composition & method & density [g/cm³] \\
\hline
GaPO4(H2O)2 (monoclinic) & experiment & 3 \\
V3B4 & experiment & 5.46 \\
FeAsO4(H2O)2 (powder, 298 K) & experiment & 3.18 \\
Fe3Al2(SiO4)3 (Ia-3d, garnet, approximate, natural mineral) & experiment & 4.2 \\
VN (fcc δ) & experiment & 6.13 \\
Si3N4 (ceramic, commercial hot-pressed (HP Silicon Nitride), nil porosity) & experiment & 3.19 \\
ZrSiO4 (zircon, approximate, natural mineral) & experiment & 4.7 \\
Ce (cubic) & experiment & 6.773 \\
NH4H2PO4 (given as specific gravity) & experiment & 1.8 \\
Cu2MnSiS4 (orthorhombic, calculated from X-ray cell) & experiment & 3.74 \\
Ce (293 K) & experiment & 6.757 \\
Ce2Mg3(NO3)12(H2O)24 & experiment & 2 \\
Ca2Mg5Si8O22F2 (fluor-tremolite) & experiment & 3.018 \\
EuFeO3 (Pnma, orthorhombic) & experiment & 7.34 \\
Zr2Si (I4/mcm, C16) & experiment & 6 \\
PbMoO4 (tetragonal, 298 K) & experiment & 6.7 \\
CoF2(H2O)4 (298 K) & experiment & 2.22 \\
SiC (alpha, whisker) & experiment & 3.2 \\
Ca(OH)2 (P-3m1, portlandite) & experiment & 2.23 \\
Ca2SiO4 (α) & experiment & 3.035 \\
Zr(OH)4 (amorphous, 293 K) & experiment & 3.25 \\
KAlSi3O8 (P-1, microcline, 298 K) & experiment & 2.56 \\
FeS (P63/mmc, B8 type) & experiment & 4.82 \\
NH4MgPO4(H2O) (dittmarite) & experiment & 2.15 \\